Band gap
- Ta3Si: 0 eV
- Li2SrSiS4: 3.94 eV
- Fe3Si5Y2: 0 eV
- Si: 1.12 eV